Reported measurements

[experimental] Mg(VO3)2 (298 K): standard entropy = 161 J/(mol K)
[experimental] Cs (Im-3m, bcc, 298 K): standard entropy = 85 J/(mol K)
[experimental] CaSO4: standard entropy = 105 J/(mol K)
[experimental] Al(OH)3 (P21/c, gibbsite, 298 K): standard entropy = 68 J/(mol K)